Laboratory data

formula	formation enthalpy (measured) [kcal/mol]
NH4NO3 (solid)	-88.05